Measured properties

[measured] SiC (298 K): formation enthalpy = -16.5 kcal/mol
[measured] Ba2Si3O8 (298 K): formation enthalpy = -1000.2 kcal/mol
[measured] Fe4N (γ' face-centred cubic): formation enthalpy = -2.6 kcal/mol
[measured] Ti3Al (298 K): formation enthalpy = -23.5 kcal/mol